Reported measurements

- Zn2Ti0.167Zr0.833O4 (β): static permittivity (experimental) 25
- SiO2 (amorphous, film, thermal gate oxide): static permittivity (experimental) 3.9
- K0.45Sr0.55Nb1.55O4.65 (composition is that of the melt, along c, 298 K): static permittivity (experimental) 430
- ZnO (for shear acoustic mode, 300 K): static permittivity (experimental) 8.33
- PbZr0.6Ti0.4O3 (film, at 1 kHz, random orientation): static permittivity (experimental) 608
- Ca0.7Nd0.3Ti0.7Al0.3O3 (ceramic, at microwave frequency): static permittivity (experimental) 43
- Na0.93Bi0.07Nb0.93Mg0.035Zr0.035O3 (ceramic): static permittivity (experimental) 1125
- BaTi0.4Ga0.3Nb0.3O3 (ceramic, microwave frequency): static permittivity (experimental) 66
- ZnSe: static permittivity (experimental) 8.7
- Li2SO4(H2O) (monoclinic, point group 2, constant stress, along X (11)): static permittivity (experimental) 5.6
- HgSe (10 kHz to 1 MHz, 298 K): static permittivity (experimental) 25.6
- LaBO3 (ceramic, at microwave frequency): static permittivity (experimental) 12.5